In the laboratory, Sn (Fd-3m, α (gray tin), zero-gap) shows a band gap of 0.0 eV.
In the laboratory, CdSiP2 (I-42d, chalcopyrite, 300 K) shows a band gap of 2.1 eV.
According to lab measurements, Ga0.52In0.48P (film, least ordered epilayer on GaAs(001), 15° offcut to [111]A, photoluminescence excitation, 5 K) has a band gap of 2.01 eV.
In the laboratory, SiC (P63mc, 8H, indirect, exciton energy gap, free-exciton binding energy not added, low temperature, optical absorption and luminescence) shows a band gap of 2.8 eV.